[experimental] FeGe(OH)6 (at 589 nm, stottite, in the basal plane): refractive index = 1.738
[experimental] BeAl2O4 (at 589 nm, chrysoberyl, least principal value): refractive index = 1.74
[experimental] Na2Ca(CO3)2 (at 589 nm, zemkorite, natural, K-bearing, in the basal plane): refractive index = 1.535
[experimental] Mg2Si2O6 (at 589 nm, enstatite (orthopyroxene), pure end-member, least principal value): refractive index = 1.65
[experimental] Mg6Fe2CO3(OH)16(H2O)4 (at 589 nm, sjogrenite, along c): refractive index = 1.55
[experimental] PbClF (P4/nmm, at 589 nm, matlockite, greatest principal value): refractive index = 2.145
[experimental] Zn3(PO4)2(H2O)4 (Pnma, at 589 nm, hopeite, Rhodesia, 2V 37 deg, least principal value): refractive index = 1.589
[experimental] (UO2)6(SO4)(OH)10(H2O)12 (at 589 nm, uranopilite, average of numerous measurements, middle principal value): refractive index = 1.625
[experimental] Hf (at 590 nm, along c): refractive index = 3.64
[experimental] Cu2(AsO4)(OH) (at 589 nm, olivenite, natural, Chuquicamata, greatest principal value): refractive index = 1.865
[experimental] KHSO4 (Pbca, at 550 nm, mercallite, greatest principal value): refractive index = 1.491
[experimental] CdS (at 630 nm, hexagonal, class 6mm, along c): refractive index = 2.48